formula & method & effective paramagnetic moment [μB] \\
\hline
TbPtSn (Fe2P type, for Tb) & experiment & 10.2 \\
NiF2(H2O)4 (for Ni) & experiment & 3.26 \\
Cr11Ge19 (Mn11Si19 type, for Cr) & experiment & 2.13 \\
Pr0.6Nd0.4Al2 (average over both rare earths) & experiment & 3.47 \\
ZnCr2S4 (for Cr) & experiment & 3.66 \\
Pr2(SO4)3 (fit 65-370 K, for Pr) & experiment & 3.62 \\
MnBr2(H2O)4 (for Mn, 15 to 294 K) & experiment & 5.93 \\
DyGa2 (P6/mmm, AlB2 type, for Dy) & experiment & 10.7 \\